Experiment gives Mg3Si4O10(OH)2 (talc 2M) a unit cell of a = 5.28 Å, b = 9.15 Å, c = 18.92 Å. Experiments find that CrSi2 (P6222, hexagonal) has a unit cell of a = 4.42 Å, c = 6.35 Å. Experiment gives Ca8La2P6O26 (apatite) a unit cell of a = 9.48 Å, c = 6.95 Å. Experiment gives Ta2B (I4/mcm, C16) a unit cell of a = 5.79 Å, c = 4.87 Å. Experiments find that Ga (alpha) has a unit cell of a = 4.52 Å, b = 7.66 Å, c = 4.53 Å. Experiment gives Cu2HgI4 (I-42m, β) a unit cell of a = 6.08 Å, c = 12.25 Å. Experiments find that Fe (Fm-3m, γ, fcc, 1663 K) has a unit cell of a = 3.69 Å. Experiments find that Na2.58Al21.81O34 (β-alumina) has a unit cell of a = 5.59 Å, c = 22.53 Å. Experiment gives WBe2 (P63/mmc, MgZn2 type (C14)) a unit cell of a = 4.44 Å, c = 7.27 Å. Experiments find that KOH (Fm-3m, cubic, phase above 249 C) has a unit cell of a = 5.79 Å. Experiments find that Pb5Bi12Se23 (monoclinic) has a unit cell of a = 53.17 Å, b = 4.18 Å, c = 21.55 Å. Experiments find that TaC (Fm-3m, NaCl type) has a unit cell of a = 4.46 Å. Experiment gives U6Co (tetragonal) a unit cell of a = 10.36 Å, c = 5.21 Å. Experiment gives YbCo0.37Ge2 (CeNiSi2 type) a unit cell of a = 4.08 Å, b = 15.63 Å, c = 3.97 Å. Experiments find that Co2CrAl (Fm-3m, L21) has a unit cell of a = 5.74 Å. Experiments find that SrPd5 (P6/mmm, Cu5Ca type) has a unit cell of a = 5.41 Å, c = 4.42 Å.